It takes around 2.2 eV to lift an electron across the band gap of NiMoO4 (C2/m). LaZnPO is a semiconductor whose band gap is around 1.5 eV.